Values from experiment

Experiment gives InSb (5.8e+15 carriers per cm³, p-type, bulk of bicrystal, carriers = NA-ND, Hall, 77 K) a hole mobility of 4600 cm²/(V s).
Experiments find that FeCr2S4 (Fd-3m, 1e+19 carriers per cm³, spinel, p-type, 77 K) has a hole mobility of 0.2 cm²/(V s).
Experiments find that GaAs (F-43m, 77 K) has a hole mobility of 9000 cm²/(V s).
Experiments find that LaCuOSe (approximate, p-type) has a hole mobility of 8 cm²/(V s).
Experiments find that GaN (film, p-type, Be acceptors compensated with O) has a hole mobility of 150 cm²/(V s).
Experiments find that GaAs (film, 2.5e+13 carriers per cm³, p-type, undoped epitaxial layer, 293 K) has a hole mobility of 405 cm²/(V s).
Experiment gives Bi2Se3 (298 K) a hole mobility of 400 cm²/(V s).
Experiment gives SnTe (78 K) a hole mobility of 650 cm²/(V s).
Experiment gives Si (listed as (light) hole mobility, 298 K) a hole mobility of 500 cm²/(V s).
Experiments find that MnTe (B8, drift) has a hole mobility of 6 cm²/(V s).
Experiments find that PbS (purest material, drift, 300 K) has a hole mobility of 700 cm²/(V s).
Experiments find that InAs (listed as (light) hole mobility, 298 K) has a hole mobility of 460 cm²/(V s).